Reported measurements

compound & method & melting point [K] \\
\hline
Sm2O3 & experiment & 2600 \\
Er2S3 & experiment & 2003 \\
Pd (cubic) & experiment & 1827 \\
ThO2 & experiment & 3600 \\